Experiments find that HgIn2Te4 (tetragonal, chalcopyrite type) has a unit cell of a = 6.206 Å. Experiment gives Ho5S7 (monoclinic) a unit cell of a = 12.729 Å, b = 3.796 Å, c = 11.515 Å. Experiments find that MgB2 (P6/mmm, AlB2 type) has a unit cell of a = 3.08 Å, c = 3.51 Å. Experiment gives CdTe (F-43m, zincblende (B3)) a unit cell of a = 6.44 Å. Experiment gives NH4Cl (Pm-3m, CsCl type) a unit cell of a = 3.866 Å. Experiment gives Ba3ZnTa2O9 (ceramic, perovskite, hexagonal cell, sintered 1550 C, 2 h) a unit cell of a = 5.787 Å, c = 7.088 Å. Experiments find that ReO3 (Pm-3m, D0_9) has a unit cell of a = 3.748 Å. Experiments find that GeNb4S8 (6H-NbS2 sublattice, hexagonal) has a unit cell of a = 3.339 Å, c = 37.326 Å. Experiments find that Na4Mn3(PO4)2P2O7 (orthorhombic) has a unit cell of a = 18.027 Å, b = 6.657 Å, c = 10.769 Å. Experiment gives Li3GaP2 (antifluorite type) a unit cell of a = 11.76 Å. Experiments find that GdNi4B (P6/mmm, 298 K) has a unit cell of a = 4.98 Å. Experiment gives DyH2 (Fm-3m, fluorite, 298 K) a unit cell of a = 5.205 Å. Experiments find that UBi (Fm-3m, sodium chloride structure) has a unit cell of a = 6.364 Å. Experiments find that CrSe (P63/mmc, NiAs type, given for 50-53.5 at% Se) has a unit cell of a = 3.68 Å, c = 6.02 Å. Experiments find that PtSe2 (P-3m1, CdI2 type) has a unit cell of a = 3.732 Å, c = 5.072 Å. Experiments find that (SnS)1.17NbS2 (orthorhombic misfit layer, SnS sublattice of misfit compound) has a unit cell of a = 5.673 Å, b = 5.75 Å, c = 11.76 Å. Experiment gives CeTiNbO6 (aeschynite, synthetic, free of Th and Ca) a unit cell of a = 5.43 Å, b = 10.99 Å, c = 7.57 Å. Experiments find that Li2Pd3B (polycrystal) has a unit cell of a = 6.7 Å. Experiment gives TbNiSb (F-43m, MgAgAs type (half-Heusler)) a unit cell of a = 6.304 Å. Experiment gives O (α, phase stable below -243.3 C) a unit cell of a = 5.403 Å, b = 3.429 Å, c = 5.086 Å. Experiments find that Bi2Ca3Co2O9 has a unit cell of a = 4.89 Å, b = 5.06 Å, c = 29.28 Å. Experiments find that Fe2.52Si0.48O4 (Fd-3m, spinel) has a unit cell of a = 8.315 Å. Experiment gives SnSe2 (film, hexagonal) a unit cell of a = 3.78 Å, c = 6.13 Å. Experiments find that FeB (B27) has a unit cell of c = 2.946 Å. Experiments find that ZnO (P63mc, wurtzite) has a unit cell of a = 3.251 Å, c = 5.234 Å. Experiment gives Ho2O2SO4 (powder, orthorhombic) a unit cell of c = 12.72 Å. Experiment gives AlB2 a unit cell of a = 3.006 Å, c = 3.255 Å. Experiment gives CaCO3 (oP20) a unit cell of a = 4.95 Å. Experiment gives Hf3N2 (rhombohedral) a unit cell of a = 3.206 Å, c = 23.26 Å. Experiments find that Cu2SiS3 (orthorhombic, high-temperature modification) has a unit cell of b = 6.416 Å. Experiments find that Zr2TlC (MAX phase) has a unit cell of a = 3.36 Å, c = 14.78 Å. Experiments find that UGeSe (I4/mmm, UGeTe type) has a unit cell of a = 3.932 Å, c = 16.966 Å.